Experiment gives ZnSe2O5 (298.15 K) a formation enthalpy of -888 kJ/mol.
Experiments find that CrF2 (monoclinic) has a formation enthalpy of -754 kJ/mol.
Experiment gives TlCl (Pm-3m, CsCl type (B2), 298 K) a formation enthalpy of -205 kJ/mol.
Experiments find that CsO2 (298 K) has a formation enthalpy of -286 kJ/mol.
Experiments find that SiO2 has a formation enthalpy of -878 kJ/mol.
Experiment gives K2WO4 (monoclinic, 298 K) a formation enthalpy of -1580 kJ/mol.
Experiments find that ZrO2 has a formation enthalpy of -1080 kJ/mol.
Experiment gives AuCu3 (298 K) a formation enthalpy of -28 kJ/mol.
Experiment gives Ag2S (alpha, orthorhombic, 298 K) a formation enthalpy of -33 kJ/mol.
Experiment gives MgSeO3 (298 K) a formation enthalpy of -900 kJ/mol.
Experiments find that LaNi5 (298 K) has a formation enthalpy of -159 kJ/mol.
Experiment gives NH4HTe (298 K) a formation enthalpy of 1.3 kJ/mol.